Laboratory data

- K5Ti(CN)8 (for Ti, 294 K): effective paramagnetic moment (measured) 1.7 μB
- Co0.25Mg0.75Al2O4 (Fd-3m, spinel, quenched from 1473 K, for Co): effective paramagnetic moment (measured) 4.8 μB
- Ho2(SO4)3(H2O)8 (from room-temperature susceptibility, Curie law without Weiss constant, for Ho, 298 K): effective paramagnetic moment (measured) 10 μB
- K3Mn(CN)6 (low-spin Mn(III), for Mn): effective paramagnetic moment (measured) 3.2 μB